{"formula": "OHNH3PbCl3", "source": "experimental", "band gap [eV]": 3.9}
{"formula": "CrSb2 (Pnnm, marcasite/loellingite type, thermal gap, from slope Eg/2kT, resistivity vs temperature, 200 to 260 K)", "source": "experimental", "band gap [eV]": 0.14}
{"formula": "CdS (0 K)", "source": "experimental", "band gap [eV]": 2.56}
{"formula": "Ag2S (direct, optical, bulk form)", "source": "experimental", "band gap [eV]": 1.0}
{"formula": "WSe2 (2H, indirect, bulk, approximate)", "source": "experimental", "band gap [eV]": 1.2}
{"formula": "Ag3SbS3 (pyrargyrite)", "source": "experimental", "band gap [eV]": 1.8}
{"formula": "CaCu3Ti4O12 (indirect)", "source": "experimental", "band gap [eV]": 1.27}
{"formula": "HfO2", "source": "experimental", "band gap [eV]": 5.6}
{"formula": "In2Se3", "source": "experimental", "band gap [eV]": 1.5}
{"formula": "GaN (direct)", "source": "experimental", "band gap [eV]": 3.37}
{"formula": "Cu3SbS4 (famatinite, 298 K)", "source": "experimental", "band gap [eV]": 0.74}
{"formula": "AlAs (rounded value)", "source": "experimental", "band gap [eV]": 2.2}
{"formula": "Ga0.73In0.27As (film)", "source": "experimental", "band gap [eV]": 1.05}
{"formula": "CdSe (298 K)", "source": "experimental", "band gap [eV]": 1.75}
{"formula": "Si (indirect, thermal gap, 298 K)", "source": "experimental", "band gap [eV]": 1.09}
{"formula": "GaN (hexagonal, direct, 300 K)", "source": "experimental", "band gap [eV]": 3.43}
{"formula": "Bi4Ti3O12", "source": "experimental", "band gap [eV]": 2.9}
{"formula": "Ga0.32In0.68P (direct, absorption, 300 K)", "source": "experimental", "band gap [eV]": 1.65}
{"formula": "BaTa2O6", "source": "experimental", "band gap [eV]": 4.1}
{"formula": "Si (diamond, indirect, T up to about 10 K, 10 K)", "source": "experimental", "band gap [eV]": 1.17}
{"formula": "GaN (P63mc, film, wurtzite, away from stacking faults, uncertainty 0.3 eV, high spatial resolution EELS)", "source": "experimental", "band gap [eV]": 3.4}
{"formula": "Pb3P2S8 (cubic, indirect)", "source": "experimental", "band gap [eV]": 2.4}
{"formula": "ZnIn2Te4 (chalcopyrite type)", "source": "experimental", "band gap [eV]": 1.4}
{"formula": "FeP2", "source": "experimental", "band gap [eV]": 0.37}
{"formula": "CuIn0.7Ga0.3S2 (film)", "source": "experimental", "band gap [eV]": 1.55}
{"formula": "GaN (F-43m, zincblende)", "source": "experimental", "band gap [eV]": 3.2}
{"formula": "C (Fd-3m, diamond, indirect, natural diamond)", "source": "experimental", "band gap [eV]": 5.45}
{"formula": "BaGa2GeSe6", "source": "experimental", "band gap [eV]": 2.81}
{"formula": "InAs (direct, from extrapolating squared absorption coefficient to zero, optical absorption, 298 K)", "source": "experimental", "band gap [eV]": 0.35}
{"formula": "KTaO3 (perovskite)", "source": "experimental", "band gap [eV]": 3.6}
{"formula": "Zn2In2O5 (n-type conducting)", "source": "experimental", "band gap [eV]": 2.8}
{"formula": "CdSiAs2 (I-42d, chalcopyrite, 298 K)", "source": "experimental", "band gap [eV]": 1.6}